Experimental results

formula, source, work function [eV]
Au ((111) face), measured, 5.4